Q: What activation energy of diffusion has been measured for Fe (Fm-3m, austenite (fcc), for V)?
A: 264 kJ/mol.

Task: give the experimental result for Cr0.201Fe0.799 (polycrystal, bcc, for Ni).
Answer: activation energy of diffusion 224.4 kJ/mol